{"formula": "FeCl3 (298 K)", "source": "measured", "standard entropy [J/(mol K)]": 134.7}
{"formula": "FeI2 (298 K)", "source": "measured", "standard entropy [J/(mol K)]": 170}
{"formula": "P (α-white, 298 K)", "source": "measured", "standard entropy [J/(mol K)]": 41.09}
{"formula": "Ca3P2 (298 K)", "source": "measured", "standard entropy [J/(mol K)]": 123.8}
{"formula": "CuSO4 (298 K)", "source": "measured", "standard entropy [J/(mol K)]": 109}
{"formula": "AgP3 (298 K)", "source": "measured", "standard entropy [J/(mol K)]": 110}
{"formula": "Li (Im-3m, β (bcc, A2), 298.15 K)", "source": "measured", "standard entropy [J/(mol K)]": 29.08}
{"formula": "InSb (cubic, 298 K)", "source": "measured", "standard entropy [J/(mol K)]": 87.1}
{"formula": "PdO (298 K)", "source": "measured", "standard entropy [J/(mol K)]": 36}
{"formula": "S (monoclinic, 298 K)", "source": "measured", "standard entropy [J/(mol K)]": 32.57}
{"formula": "K (cubic)", "source": "measured", "standard entropy [J/(mol K)]": 65}
{"formula": "GeO2 (hexagonal, 298 K)", "source": "measured", "standard entropy [J/(mol K)]": 55.3}
{"formula": "Na2Ti3O7 (298 K)", "source": "measured", "standard entropy [J/(mol K)]": 234}
{"formula": "SbF3 (orthorhombic, 298 K)", "source": "measured", "standard entropy [J/(mol K)]": 127.2}
{"formula": "InS (orthorhombic, 298 K)", "source": "measured", "standard entropy [J/(mol K)]": 71}
{"formula": "GeO2 (298 K)", "source": "measured", "standard entropy [J/(mol K)]": 39.77}
{"formula": "FeCl2 (298 K)", "source": "measured", "standard entropy [J/(mol K)]": 117.9}
{"formula": "ZrCl4 (298 K)", "source": "measured", "standard entropy [J/(mol K)]": 186.1}
{"formula": "Au2O3 (298 K)", "source": "measured", "standard entropy [J/(mol K)]": 130.3}
{"formula": "RbBr (298 K)", "source": "measured", "standard entropy [J/(mol K)]": 110}
{"formula": "KBr (298 K)", "source": "measured", "standard entropy [J/(mol K)]": 95.92}
{"formula": "P4O10 (hexagonal, 298 K)", "source": "measured", "standard entropy [J/(mol K)]": 228.8}
{"formula": "I2 (298 K)", "source": "measured", "standard entropy [J/(mol K)]": 111}
{"formula": "KBO2 (R-3c, 298 K)", "source": "measured", "standard entropy [J/(mol K)]": 79.98}